formula, source, superconducting temperature [K]
Pd3Te, lab-measured, 0.76
"Tl2Ba2CuO6 (2201, maximum on reducing oxygen content, z about 6)", lab-measured, 87
"Bi2Sr2PrCu2O8 (orthorhombic Bi-2212, resistive onset, filamentary not bulk, oxygen-annealed with excess oxygen; zero resistance near 8 K)", lab-measured, 15
"Os (P63/mmc, A3)", lab-measured, 0.66
"Ba2HoCu3O7 (orthorhombic 1-2-3 perovskite, transition midpoint; oxygen content printed as 6+x, O7 nominal)", lab-measured, 92
"Nb3Sn (Pm-3n, beta-tungsten)", lab-measured, 18.45
Tl2Ba2CaCu2O8 (approximate value), lab-measured, 105
"TaS2 (2H, undoped)", lab-measured, 0.5
Mo4Nb33Ti11Ta34Zr11Y7 (Im-3m), lab-measured, 6.7
HgBa2Ca3Cu4O10 (approximate maximum value), lab-measured, 126
"V3(Ga0.999Zn0.001) (Pm-3n, Cr3Si type)", lab-measured, 10.2
"Rh17S15 (Pm-3m, miassite)", lab-measured, 5.4
Br2Mo6S6 (PbMo6S8 type), lab-measured, 13.8
"NbRh (P42/mnm, D8_b)", lab-measured, 4.1
LaPt2, lab-measured, 0.46
HgBa2Ca2Cu3O8, lab-measured, 128
"Bi1.02NbSe2.91 (ZFC-FC merging at 5 Oe, EDX composition)", lab-measured, 2.6
Al, lab-measured, 1.197
"CaLaBa(Cu0.97Fe0.03)3O7 (P4/mmm, polycrystal, tetragonal, onset, aged 12 years at room temperature)", lab-measured, 38
"SrTiO3 (perovskite, oxygen-deficient, SrTiO3-delta)", lab-measured, 0.55
NbC0.89 (before implantation), lab-measured, 4
"YBa2Cu3O7 (film, zero resistance, c-axis film on LaAlO3)", lab-measured, 90
"HoMo6S8 (Chevrel phase, upper transition; reenters normal state at 0.69 K)", lab-measured, 1.2
HgBa2CaCu2O6 (nominal oxygen content), lab-measured, 126